[measured] K2NiF4 (I4/mmm, K2NiF4 type, shortest of nine K-F distances, for K-F): bond length = 2.624 Å
[measured] BaSi2 (P4332, BaSi2-III, SrSi2 type, 3 equal bonds per Si; quenched high-pressure phase at ambient pressure, for Si-Si): bond length = 2.447 Å
[measured] Cd2P2O7 (mean metal-anion distance, for Cd-O): bond length = 2.31 Å
[measured] Ac2S3 (I-43d, Th3P4 type, for Ac-S): bond length = 3.096 Å
[measured] Be2SiO4 (R-3, phenacite, mean of M2 tetrahedron, for Be-O): bond length = 1.646 Å
[measured] Mg3TeO6 (R-3, Te(2) site, for Te-O): bond length = 1.918 Å
[measured] CoPt (for Co-Pt): bond length = 2.64 Å
[measured] Ba5Si4O12(OH)2 (P4/mnc, Ba(1) site, shortest, for Ba-O): bond length = 2.67 Å
[measured] Co (for Co-Co): bond length = 2.52 Å
[measured] SrH2 (slightly distorted hcp, for Sr-H): bond length = 2.5 Å
[measured] BaSn0.65Pb2.35 (R-3m, BaPb3 type, shortest distance, mixed Sn/Pb site, for (Sn,Pb)-(Sn,Pb)): bond length = 3.142 Å
[measured] Pu (Fm-3m, δ, for Pu-Pu, 593 K): bond length = 3.279 Å